Laboratory data

formula	static permittivity (measured)
MgO (bulk)	9.8
CaLa4Ti5O17 (ceramic, layered perovskite, n = 5, at 3.67 GHz)	55
Al2O3 (ceramic, microwave frequency, approximate)	9.6
LiGaO2 (clamped, along b, 298 K)	5.8
Ba0.9Sr2.1ZnNb2O9 (ceramic, complex perovskite, at microwave frequency)	40
PSBr3 (solid state)	3.7
EuF2 (Fm-3m, fluorite, 298 K)	8.3
Al2O3 (ceramic, resonator antenna material, microwave)	9.8
PbO (P4/nmm, tetragonal)	26
C (diamond, CVD diamond, microwave)	5.6
HfO2 (film, anodic passive film on Hf, capacitance at 1 kHz)	14
BaTiO3 (in the basal plane, 300 K)	4100
ZrO2 (film, 10 nm film)	15
Ba2.7Sr0.3MgTa2O9 (cubic)	25
Ba5.3Na0.7Nb8.7Ti1.3O30 (along c, 298 K)	111
ZrSiO4 (zircon)	8.6